Laboratory data

[measured] (NH4)2PdS11(H2O)2 (P4/mnc): unit cell = a = 11.065 Å, c = 6.862 Å
[measured] NaCrSe2 (R-3m, NaHF2 type, hexagonal axes): unit cell = a = 3.71 Å, c = 20.29 Å
[measured] Ga0.903Sb0.097N (P63mc, film, wurtzite): unit cell = a = 3.21 Å, c = 5.22 Å
[measured] La3Al (P63/mmc, hexagonal, CdMg3 type): unit cell = a = 7.195 Å, c = 5.503 Å
[measured] Sc2Ni (Fd-3m, Ti2Ni type): unit cell = a = 12.12 Å
[measured] PbFe4O7 (γ, hexagonal): unit cell = a = 5.94 Å, c = 23.57 Å
[measured] CuBa2Ca3Cu4O12 (1234, nominal oxygen content): unit cell = c = 17.99 Å
[measured] Ga2S3 (F-43m, γ, zinc blende, low-temperature form): unit cell = a = 5.181 Å
[measured] H3Na(HCO3)(BO3)(H2O)2 (qilianshanite): unit cell = a = 16.119 Å, b = 6.928 Å, c = 6.73 Å
[measured] PbMo2O5(SeO3)2 (triclinic, 200 K): unit cell = a = 7.856 Å, b = 8.231 Å, c = 8.388 Å
[measured] Th (Im-3m, β, bcc (A2), high-temperature phase, stable 1400-1690 C): unit cell = a = 4.11 Å
[measured] Fe2N (ξ, orthorhombic): unit cell = a = 5.52 Å, b = 4.83 Å, c = 4.43 Å